Laboratory data

Sn (for Sn, along c, 455 to 500 K) | experimental | diffusion prefactor D0 12.8 cm²/s
InP (for P) | experimental | diffusion prefactor D0 7e+10 cm²/s
Si (intrinsic, substitutional dopant, for Ga) | experimental | diffusion prefactor D0 0.374 cm²/s
InSb (average D at lower Zn concentration, Q 0.86 eV, for Zn) | experimental | diffusion prefactor D0 1.4e-07 cm²/s